Reported measurements

formula	melting point (experimental) [°C]
CsBr	640
YBa2Cu3O7 (123, incongruent, approximate, depends on oxygen partial pressure)	1020
SrCl2	878
NaCN (Fm-3m, B1)	564
CaCN2 (sublimes above 1150 C)	1300
CrCl2	820
KNO3	334
CuCl	423
Na (bcc)	98
Ca3SiO5 (R3m, R (hatrurite))	2070
SiBr2Cl2	-46
VSi2 (approximate)	1650
GaP (F-43m, zincblende)	1460
K2Tl (incongruent)	242
RbI3 (Pnma, orthorhombic)	192
Th	1760
TbB12 (cubic)	2200
RbClO3	324
IrF6	44
Ag3SbS3	486
PCl4F (sublimes at 175 C)	177
Ga2Sn2S5 (orthorhombic, congruent)	684
UBe13 (cubic)	2000
ZrN (cubic (A1))	2980
TiSi2 (Fddd, approximate)	1540
Pb2SO5 (congruent)	977
Zr4Si3	2230
GeTe (face-centered cubic)	724
AuSn4 (incongruent)	252
CdS (maximum melting point)	1480
LiCl	598
AgCl (cubic)	457